Laboratory data

Experiment gives KH3(SeO3)2 (Pbcn, middle of three Se-O bonds, for Se-O) a bond length of 1.7 Å.

Experiment gives YbAgPb (hP9-YbAgPb type, Yb between adjacent puckered layers, for Yb-Pb) a bond length of 3.3 Å.

Experiment gives RhBi2 (α, CoSb2 type, shorter of alternating metal-metal distances in chains, for Rh-Rh) a bond length of 3.2 Å.

Experiment gives Na2Zn3(Re6Se8(CN)6)2(H2O)24 (mean distance, for Re-C) a bond length of 2.1 Å.

Experiments find that RuSe2 (Pa-3, pyrite type, for Se-Se) has a bond length of 2.4 Å.

Experiment gives Na3B3O6 (shorter of two B-O distances in B3O6 ring ion, for B-O) a bond length of 1.3 Å.

Experiments find that NaB3O5 (β, 8-coordinate Na site, for Na-O) has a bond length of 2.6 Å.

Experiment gives KAlSi3O8 (low microcline, mean over T1m tetrahedron, Pontiskalk, for Si-O) a bond length of 1.6 Å.

Experiment gives TaSe2 (2s, for Ta-Se) a bond length of 2.6 Å.

Experiments find that Fe2SiO4 (mean octahedral M-X distance, for Fe-O) has a bond length of 2.2 Å.

Experiments find that ZrSiO4 (I41/amd, zircon, shorter of two Zr-O distances, for Zr-O) has a bond length of 2.1 Å.

Experiments find that Ni3Se4 (C2/m, for Ni-Se) has a bond length of 2.5 Å.